Measured properties

composition, source, density [g/cm³]
Fe (specific gravity), lab-measured, 7.9